Laboratory data

[measured] MnTeO3 (orthorhombic high-pressure form, MnSeO3 type, with weak ferromagnetism): magnetic order = antiferromagnetic
[measured] Nd (incommensurate): magnetic order = antiferromagnetic
[measured] MnZn3 (Pm-3m, α): magnetic order = antiferromagnetic
[measured] CeAs (type I): magnetic order = antiferromagnetic
[measured] La0.825Sr0.175MnO3 (perovskite): magnetic order = ferromagnetic
[measured] FeO (wüstite, rhombohedrally distorted B1, low-temperature phase below the Neel point): magnetic order = antiferromagnetic
[measured] Na5Cr3F14 (chiolite): magnetic order = ferrimagnetic
[measured] Rb2CrCl4 (I4/mmm, K2NiF4 type): magnetic order = ferromagnetic
[measured] MnTe (hexagonal layer magnetic ion lattice): magnetic order = antiferromagnetic
[measured] UAs (Fm-3m, rocksalt, type IA double-k below 62 K, type I between 62 and 125 K): magnetic order = antiferromagnetic
[measured] Ca2RuO4 (Pbca): magnetic order = antiferromagnetic
[measured] TbCuGe2 (Cmcm, CeNiSi2 type): magnetic order = antiferromagnetic
[measured] ErPO4 (spins along a-axis): magnetic order = antiferromagnetic
[measured] LaFe0.5V0.5O3 (G-type): magnetic order = antiferromagnetic
[measured] UPt3 (trigonal): magnetic order = antiferromagnetic
[measured] Fe2O3 (α, corundum): magnetic order = antiferromagnetic
[measured] Fe80B10P10 (amorphous): magnetic order = ferromagnetic
[measured] CeTe (Fm-3m, NaCl type, type II): magnetic order = antiferromagnetic
[measured] CoMnO3: magnetic order = ferrimagnetic
[measured] Cs3C60 (fcc, Mott insulator at ambient pressure): magnetic order = antiferromagnetic
[measured] HoNi2B2C: magnetic order = antiferromagnetic
[measured] NdFeO3: magnetic order = antiferromagnetic
[measured] NaVGe2O6 (monoclinic pyroxene): magnetic order = antiferromagnetic
[measured] YBa2Cu3O6 (Cu(2) sublattice): magnetic order = antiferromagnetic